What is the band gap of Zr4Al3? It has none, as it is a metal. With a band gap of 2.27 eV, AgAlTe2 is a semiconductor.